Values from experiment

composition	density (measured) [g/cm³]
Cu3(OH)2(CO3)2 (P21/c, azurite)	3.778
SiO2 (amorphous, annealed 1300 C 1 h then 1000 C 70 h)	2.201
Dy	8.548
Er2Si2O7 (powder, type B (triclinic), 293 K)	6.28
Mg0.807Fe0.193SiO3 (orthopyroxene (bronzite), natural mineral)	3.354
Sc2O3 (bcc)	3.864
MgTe (P63mc, β, wurtzite)	3.81
W20O58 (P2/m, β-tungsten oxide (WO2.9), monoclinic)	7.16
Pb3Mn3TeAs2O14 (polycrystal, trigonal, X-ray density)	6.232
P (β white, low-temperature phase, actual measurement temperature unclear)	1.88
Sb2S2O (kermesite, specific gravity of natural mineral)	4.6
FeAsO4(H2O)2 (Pbca, scorodite)	3.278
Dy3Al5O12 (Ia-3d, garnet)	6.19
Ni3S2	5.87
OsO2 (tetragonal, 298 K)	11.4
Eu0.87B6 (metal-deficient limit of homogeneity range)	4.38
NaAlSiO4 (nepheline, natural mineral, Vishnevya Mts)	2.62
P6N6Cl12 (triclinic, 293 K)	1.96
PdBi2O4 (P4/ncc, CuBi2O4 type)	8.7
AgGaTe2 (I-42d, chalcopyrite)	5.96
Ag2BaSnS4 (orthorhombic)	5.003
Cu2O (Pn-3m, cuprite, X-ray density from cell volume)	6.104
Cs2GeP4O13 (P-1, triclinic, calculated from X-ray cell, 298 K)	3.66
Al2O3 (R-3c, corundum, given as specific gravity)	4.02
CaSiO3 (wollastonite, triclinic)	2.905
Ca4Al6O12SO4 (ye'elimite)	2.61
Ba(Bi0.5Ta0.5)O3 (perovskite-type)	8.03
ZnF2 (tetragonal)	4.9
Ti2Be17	2.429
K2S3O6	2.304
Ag3SbS3 (pyrargyrite, natural mineral, specific gravity)	5.89
Co(NH3)6Cl3 (monoclinic, 298 K)	1.71